Reported measurements

When Nb3Rh0.3Pt0.7 (Pm-3n, Cr3Si type) is measured, the superconducting temperature is 7.4 K. When Co0.03Au0.06Rh0.23Ir0.24Pd0.16Pt0.28Te2 (onset; nominal (CoAu)0.2(RhIrPdPt)0.8Te2) is measured, the superconducting temperature is 4.5 K.